## Co0.81Cr0.19 (film, hcp, 100 nm c-axis textured sputtered film on Ge/SiO2/Si)
Measured results
magnetic anisotropy constant: 0.134 MJ/m³

## Gd2Fe14B (effective K1, 4.2 K)
Measured results
magnetic anisotropy constant: 0.5 MJ/m³

## Fe0.260Co0.246Ni0.494 (K1; composition converted from mass %, 671 K)
Measured results
magnetic anisotropy constant: -0.0003 MJ/m³

## Mn70Ga30 (I4/mmm, film, D0_22, effective perpendicular uniaxial anisotropy, epitaxial film)
Measured results
magnetic anisotropy constant: 1.2 MJ/m³